Laboratory data

compound, source, Schottky barrier for electrons [eV]
"Si ((111) face, intimate contact on vacuum-cleaved surface, with Pt)", measured, 0.71